Laboratory data

CePt2In7 (I4/mmm) | measured | Néel temperature 5.2 K
UN | measured | Néel temperature 52.95 K
Nd (complex order, further transition at 7 K) | measured | Néel temperature 19 K
MnF2 (approximate) | measured | Néel temperature 67 K
CsNiF3 (3-d ordering of ferromagnetic chains) | measured | Néel temperature 2.61 K
EuCo2P2 (Eu sublattice) | measured | Néel temperature 66.5 K
Rb2FeF5 (Pnma) | measured | Néel temperature 9.3 K
DyVO4 (I41/amd) | measured | Néel temperature 3 K
Tb2S3 (Pnma, α, Gd2S3 type, upper of two successive transitions) | measured | Néel temperature 12.5 K
GdAuGa (Pnma, TiNiSi type) | measured | Néel temperature 6 K
Cr (cubic) | measured | Néel temperature 310 K
Rb2Mn0.5Ni0.5F4 (I4/mmm, K2NiF4 type, approximate, smeared 3D ordering transition) | measured | Néel temperature 64 K
SmFe3(BO3)4 (R32, Fe sublattice ordering) | measured | Néel temperature 34 K
CaFe3Si2O8(OH) (ilvaite, approximate) | measured | Néel temperature 120 K
Co0.63Mn0.37 (approximate) | measured | Néel temperature 60 K
FeF3 (film) | measured | Néel temperature 354 K
CsCoBr3 (upper transition TN1, paramagnetic to partially disordered state) | measured | Néel temperature 28.4 K
PrB6 (approximate; paramagnetic to incommensurate antiferromagnetic) | measured | Néel temperature 6.9 K
(NH4)2FeF5 (Pbcn, α) | measured | Néel temperature 7.5 K
Fe2O3 (α) | measured | Néel temperature 960 K
HoBa2Cu3O6.9 (rare-earth ordering, oxygen-rich, oxygen deficiency about 0.1) | measured | Néel temperature 0.17 K
MnF2 (body-centred tetragonal Mn lattice) | measured | Néel temperature 67 K
HoMnO3 (P63cm, hexagonal, Mn3+ ordering) | measured | Néel temperature 76 K
Fe2O3 (α) | measured | Néel temperature 953 K
HoSb | measured | Néel temperature 5.5 K
CsNiF3 (P63/mmc, hexagonal) | measured | Néel temperature 2.61 K
Ta2Co4O9 (corundum type) | measured | Néel temperature 21 K
UO2 (cubic) | measured | Néel temperature 30.8 K
CrCl3 (bulk, approximate) | measured | Néel temperature 14 K
NiS2 (approximate) | measured | Néel temperature 40 K
Na2CoAlF7 | measured | Néel temperature 2.9 K
YBa2Cu2.94Al0.06O6.14 (plane Cu2 ordering (TN1)) | measured | Néel temperature 411 K